## CuCl
Experimental results
heat of fusion: 7.1 kJ/mol

## P4S10
Experimental results
heat of fusion: 41.1 kJ/mol

## H3PO4
Experimental results
heat of fusion: 13.4 kJ/mol

## Sn
Experimental results
heat of fusion: 7.17 kJ/mol

## Xe (solid, at triple point)
Experimental results
heat of fusion: 2.313 kJ/mol

## BaBr2
Experimental results
heat of fusion: 31.96 kJ/mol

## V2O5
Experimental results
heat of fusion: 64.43 kJ/mol

## WCl5
Experimental results
heat of fusion: 20.5 kJ/mol

## Zr
Experimental results
heat of fusion: 20.5 kJ/mol

## Al (Fm-3m, fcc)
Experimental results
heat of fusion: 11 kJ/mol

## SiO2 (β)
Experimental results
heat of fusion: 9.54 kJ/mol

## BeCl2 (beta, orthorhombic)
Experimental results
heat of fusion: 8.66 kJ/mol

## PuBr3
Experimental results
heat of fusion: 48.53 kJ/mol

## Li3AlF6
Experimental results
heat of fusion: 86.2 kJ/mol

## Sb2O3
Experimental results
heat of fusion: 61.5 kJ/mol

## Al (fcc)
Experimental results
heat of fusion: 10.47 kJ/mol

## Ga
Experimental results
heat of fusion: 5.63 kJ/mol

## In
Experimental results
heat of fusion: 3.281 kJ/mol

## Ca2Fe2O5
Experimental results
heat of fusion: 151 kJ/mol

## Ne (solid)
Experimental results
heat of fusion: 0.328 kJ/mol

## Sm (I)
Experimental results
heat of fusion: 8.619 kJ/mol

## BF3
Experimental results
heat of fusion: 4.6 kJ/mol

## Mg2Si
Experimental results
heat of fusion: 97.9 kJ/mol

## Ne (Fm-3m, fcc)
Experimental results
heat of fusion: 0.335 kJ/mol